Hg2Cl2 by measurement -> formation enthalpy -262 kJ/mol
CaFe2O4 (298 K) by measurement -> formation enthalpy -1476.5 kJ/mol
Sr(NO3)2 (298 K) by measurement -> formation enthalpy -975.9 kJ/mol
EuCl3 (hexagonal, 298 K) by measurement -> formation enthalpy -939.3 kJ/mol
Ta2O5 (293 K) by measurement -> formation enthalpy -2050 kJ/mol
BaCl2 (298 K) by measurement -> formation enthalpy -855 kJ/mol
Sb4O6 (cubic, 298 K) by measurement -> formation enthalpy -1409.2 kJ/mol
ZrN (298 K) by measurement -> formation enthalpy -368 kJ/mol
AgI (298 K) by measurement -> formation enthalpy -61.99 kJ/mol
BaS2O8(H2O)4 (298.15 K) by measurement -> formation enthalpy -3091 kJ/mol
FeI2(NH3)6 (298 K) by measurement -> formation enthalpy -808.3 kJ/mol
TiC (composition close to stoichiometric, 298 K) by measurement -> formation enthalpy -183.7 kJ/mol